Values from experiment

formula, source, bond length [Å]
"Zn2SiO4 (R-3, willemite, shortest of four distances, for Zn-O)", experimental, 1.9
"CaZn2As2 (P-3m1, CaAl2Si2 type, for Ca-As)", experimental, 3.01
"LaMgAl11O19 (P63/mmc, magnetoplumbite, mean, trigonal bipyramidal 2b site, for Al-O)", experimental, 1.93
"NbO (metal-metal distance within Nb6 cluster, for Nb-Nb)", experimental, 2.98
"MnTe2 (Pa-3, pyrite type, for Te-Te)", experimental, 2.75
"InAs (F-43m, zincblende, from lattice constant, for In-As, 291 K)", experimental, 2.621
"MnSeO3 (Pnma, orthorhombic, distorted perovskite type, mean of SeO3 pyramid, for Se-O)", experimental, 1.714
"TaSe2 (2H, for Ta-Se)", experimental, 2.6